Experimental results

NH4Ce(SO4)2(H2O)4 (298 K) by measurement -> density 2.5 g/cm³
V3Si by measurement -> density 5.7 g/cm³
Zn3(PO4)2 (C2/c, monoclinic) by measurement -> density 3.8 g/cm³
Ca3Be2Si3O10(OH)2 (aminoffite, calculated from X-ray cell) by measurement -> density 2.9 g/cm³
Se (listed as specific gravity) by measurement -> density 4.8 g/cm³
Rb2SeO4 (orthorhombic, 273 K) by measurement -> density 3.9 g/cm³
Mg0.8795Li0.1205 (hexagonal, 298 K) by measurement -> density 1.6 g/cm³
TaN by measurement -> density 14 g/cm³
TlOH by measurement -> density 7.4 g/cm³
LiAg (Pm-3m, CsCl type) by measurement -> density 6 g/cm³
CsZnErTe3 (calculated from X-ray cell, 153 K) by measurement -> density 5.9 g/cm³
Al2SiO5 (Pnnm, andalusite) by measurement -> density 3.1 g/cm³
Cu2Mn0.68Co0.32GeS4 (orthorhombic, X-ray density) by measurement -> density 4.2 g/cm³
Sb by measurement -> density 6.7 g/cm³
Pb0.390Si0.610O1.610 (amorphous, quenched PbO-SiO2 glass) by measurement -> density 5.1 g/cm³
H2O (Fd-3m, ice Ic, 110 K) by measurement -> density 0.94 g/cm³
H6TeO6 (cubic) by measurement -> density 3.2 g/cm³
NaAlSi2O6(H2O) (I41/acd, analcime, tetragonal, calculated from X-ray cell) by measurement -> density 2.3 g/cm³
Al2(OH)3PO4 (monoclinic) by measurement -> density 2.7 g/cm³
Mn4Mg(AsO4)2(OH)4(H2O)4 (P21/c, akrochordite, calculated from X-ray cell) by measurement -> density 3.3 g/cm³
PbO (massicot, orthorhombic) by measurement -> density 9.6 g/cm³
Na8Ge4Se10 (monoclinic, directly measured density) by measurement -> density 3.8 g/cm³
PbS (galena) by measurement -> density 7.5 g/cm³
Mg(OH)2 by measurement -> density 2.3 g/cm³